Measured properties

| compound | spin-wave stiffness [meV Å²], lab-measured |
|---|---|
| Co75B10Si15 (polycrystal, hcp) | 235 |
| Ni (295 K) | 364 |
| Fe0.632Ge0.368 (amorphous, film, near 0 K, from Bloch-law slope of magnetisation, 0 K) | 84 |
| Ni (293 K) | 460 |
| Fe (α) | 281 |
| Fe81B10Si9 (amorphous) | 192 |
| Ni (polycrystal, bulk nanocrystalline, electrodeposited, 295 K) | 370 |
| (Fe0.93Mo0.07)80B10C10 (amorphous) | 85 |